Measured properties

When NpPd3 is measured, the Néel temperature is 55 K. When LaMnO3 (A-type antiferromagnet, approximate) is measured, the Néel temperature is 120 K.